Measured properties

formula & method & unit cell \\
\hline
Rb8Sn44 (clathrate type I, 298 K) & experiment & a = 12.05 Å \\
Ca6Al2(SO4)3(OH)12(H2O)26 (P31c, ettringite) & experiment & a = 11.23 Å, c = 21.5 Å \\
Ti38.8Al12Nb12.5V2.6Mo0.5Si33.5 (hexagonal Ti5Si3 type, reaction-layer grain, composition from EDS) & experiment & a = 7.5 Å, c = 5.1 Å \\
Co64V15Si6Al15 (Fm-3m, powder, L2_1, 298 K) & experiment & a = 5.71 Å \\
La1.8Sr1.2Cu2O6 (powder, prepared under 30 bar O2) & experiment & a = 3.86 Å, c = 19.97 Å \\
Ga0.40In0.6As0.85P0.15 (lattice-matched to InP) & experiment & a = 5.87 Å \\
SmSO4 (orthorhombic) & experiment & a = 8.45 Å, b = 5.38 Å, c = 6.91 Å \\
Zr0.88Y0.24O2.12 (ceramic, cubic, nominal composition) & experiment & a = 5.14 Å \\
NH4Cl (rock-salt type (radical centres), high-temperature phase, above 184 C) & experiment & a = 6.53 Å \\
PrCo4B (P6/mmm, CeCo4B type, 298 K) & experiment & a = 5.11 Å \\
Mn49Ga51 (P4/mmm, film, L1_0, MBE film on GaN (0001)) & experiment & a = 3.88 Å, c = 3.74 Å \\
Pu (I4/mmm, δ', tetragonal) & experiment & a = 3.34 Å, c = 4.45 Å \\